CdCl2 (R-3m, CdCl2 type) | measured | unit cell a = 3.85 Å, c = 17.46 Å
NH4HCO3 (teschemacherite) | measured | unit cell a = 7.22 Å, b = 10.71 Å, c = 8.75 Å
(NH4)6Mo7O24(H2O)4 | measured | unit cell a = 8.39 Å, b = 36.2 Å, c = 10.48 Å
TiO (Fm-3m, rock salt, cubic phase stable at 1250-1800 C) | measured | unit cell a = 4.18 Å
Al8Cu4Dy (I4/mmm, Mn12Th type) | measured | unit cell a = 8.72 Å, c = 5.14 Å
Zn3P2 (tetragonal) | measured | unit cell a = 8.1 Å, c = 11.45 Å
Ag9TlTe5 (rhombohedral, 298 K) | measured | unit cell a = 11.43 Å, c = 41.95 Å
Ca (Fm-3m, α, fcc, 291 K) | measured | unit cell a = 5.59 Å
Ni2Ge (P63/mmc, NiAs type, composition may deviate from nominal) | measured | unit cell a = 3.95 Å, c = 5.04 Å
(NH4)2SiF6 (cryptohalite, cubic) | measured | unit cell a = 8.35 Å
CaGeF6 (Fm-3m, ordered ReO3 type, high-temperature form, at or above 390 K) | measured | unit cell a = 7.96 Å
KLaSiO4 (hexagonal) | measured | unit cell a = 11 Å, c = 8.98 Å
Al2SiO5 (sillimanite) | measured | unit cell c = 5.74 Å
GeI2 (CdI2 type) | measured | unit cell c = 6.8 Å
K8Th(MoO4)6 (monoclinic palmierite type) | measured | unit cell a = 10.48 Å, b = 5.9 Å, c = 7.85 Å
Nd (close-packed hexagonal, 298 K) | measured | unit cell a = 3.66 Å
RhAl (Pm-3m, B2) | measured | unit cell a = 2.98 Å
Na2Mn5FeAl(PO4)6 (bobfergusonite, monoclinic) | measured | unit cell b = 12.46 Å
Pb2Bi6Te11 (trigonal) | measured | unit cell a = 4.42 Å
LiNi0.5Mn1.5O4 (Fd-3m, powder, spinel, Fd-3m) | measured | unit cell a = 8.17 Å
MgAl2O4 (Fd-3m, spinel, synthetic, flux grown, 298 K) | measured | unit cell a = 8.08 Å
Si (cubic, 629 K) | measured | unit cell a = 5.44 Å
NiSeO4(H2O)6 (P41212, powder, tetragonal, 298 K) | measured | unit cell a = 6.91 Å, c = 18.42 Å
Zr2Ni (I4/mcm, CuAl2 type) | measured | unit cell a = 6.49 Å, c = 5.27 Å
La1.6Sr0.4CaCu2O6 (I4/mmm) | measured | unit cell a = 3.82 Å, b = 3.82 Å, c = 19.6 Å
OsSe2 (Pa-3, pyrite) | measured | unit cell a = 5.95 Å
TlClO4 (F-43m, cubic KClO4 type, form stable above 266 C) | measured | unit cell a = 7.7 Å
V2O5 | measured | unit cell a = 11.51 Å, c = 4.37 Å
Mn3Ga (I4/mmm, polycrystal, D0_22, annealed at 400 C) | measured | unit cell a = 3.91 Å, c = 7.11 Å
YBa2Cu2.88Zn0.12O6.83 (orthorhombic 1-2-3) | measured | unit cell a = 3.82 Å, b = 3.89 Å, c = 11.67 Å
Cu1.40S (spionkopite) | measured | unit cell a = 22.96 Å, c = 41.43 Å
Pb(Cd0.5W0.5)O3 (monoclinic perovskite) | measured | unit cell a = 4.15 Å, b = 4.1 Å, c = 4.15 Å